[lab-measured] Mn (cubic, 298 K): unit cell = a = 8.912 Å
[lab-measured] Mn (Fm-3m, γ, fcc, phase stable above 1079 C): unit cell = a = 3.86 Å
[lab-measured] Mg5Er6Si5O24 (Ia-3d): unit cell = a = 12.08 Å
[lab-measured] Mn4B (orthorhombic): unit cell = a = 14.53 Å, b = 7.293 Å, c = 4.209 Å
[lab-measured] Ir2Nd (Fd-3m, C15 Cu2Mg type): unit cell = a = 7.605 Å
[lab-measured] Pb(OH)Br (PbCl2 type (C23)): unit cell = a = 7.379 Å, b = 4.079 Å, c = 10.027 Å
[lab-measured] ZnSb (Be): unit cell = a = 6.22 Å, b = 7.74 Å, c = 8.12 Å
[lab-measured] Ca(UO2)2(SiO3OH)2(H2O)5 (uranophane (alpha)): unit cell = a = 15.909 Å, b = 7.002 Å, c = 6.665 Å
[lab-measured] AlN (film, sputtered on Si(100) at 600 C): unit cell = c = 5 Å
[lab-measured] ZnAs2 (monoclinic): unit cell = a = 9.21 Å, b = 7.64 Å, c = 7.98 Å
[lab-measured] YBa2(Cu0.985Co0.015)3O6 (polycrystal, tetragonal 123, nitrogen-annealed, nominal oxygen content 6): unit cell = a = 3.861 Å, c = 11.813 Å
[lab-measured] Hf2TlC (211 MAX phase): unit cell = a = 3.32 Å, c = 14.62 Å